Values from experiment

- CaCl2: cohesive energy (measured) 290.7 kcal/mol
- Ga (heat of atomization at 298 K, 298 K): cohesive energy (measured) 69 kcal/mol
- AlN (enthalpy of atomisation at 298.15 K, 298.15 K): cohesive energy (measured) 266.96 kcal/mol
- MgI2 (298 K): cohesive energy (measured) 174.3 kcal/mol
- Fe (α, heat of sublimation at 25 C, 298 K): cohesive energy (measured) 96.7 kcal/mol
- Ho (enthalpy of atomisation at 298 K, 298 K): cohesive energy (measured) 71.9 kcal/mol
- Rb (heat of sublimation at 0 K, 0 K): cohesive energy (measured) 20.58 kcal/mol
- Cu (at 0 K): cohesive energy (measured) 81.2 kcal/mol
- S (0 K): cohesive energy (measured) 66.1 kcal/mol
- Mg (sublimation energy, 0 K): cohesive energy (measured) 36 kcal/mol
- Si (enthalpy of atomisation at 298.15 K, 298.15 K): cohesive energy (measured) 113 kcal/mol
- K (heat of sublimation at 25 C, 298 K): cohesive energy (measured) 21.52 kcal/mol
- V (heat of sublimation to free atoms, 298 K): cohesive energy (measured) 119 kcal/mol
- K (heat of sublimation): cohesive energy (measured) 20 kcal/mol
- W (heat of sublimation to free atoms, 298 K): cohesive energy (measured) 203 kcal/mol
- CuCl: cohesive energy (measured) 143 kcal/mol
- Ru (P63/mmc, hcp, atomization enthalpy at 298 K, 298 K): cohesive energy (measured) 154 kcal/mol
- Li (heat of sublimation to free atoms, 298 K): cohesive energy (measured) 36.5 kcal/mol
- Bi (atomisation enthalpy at 298 K, 298 K): cohesive energy (measured) 49.7 kcal/mol
- Pd (sublimation enthalpy at 298 K, 298 K): cohesive energy (measured) 92.96 kcal/mol